Experiments find that ZrCr2 (P63/mmc, C14) has a unit cell of a = 5.089 Å, c = 8.279 Å.